| compound | standard entropy [J/(mol K)], experimental |
|---|---|
| CaFeSi2O6 (C2/c, hedenbergite, 298 K) | 174.2 |
| Be3N2 (298 K) | 34 |
| GaF3 (R-3c, 298.15 K) | 96 |
| Ca3(PO4)2 (β (low whitlockite), 298 K) | 236 |
| NiO (Fm-3m, bunsenite, 298 K) | 38 |
| V (298 K) | 30.89 |
| Mg (298 K) | 32.53 |
| AgCN (trigonal, 298 K) | 107 |
| Ca2Mg5Si8O22(OH)2 (C2/m, tremolite, assessed for consistency with phase equilibria, 298 K) | 551.15 |
| SrTiO3 (298 K) | 108.8 |
| UO2SO4(H2O)2.5 (298.15 K) | 246.05 |
| Pb3O4 (298 K) | 211 |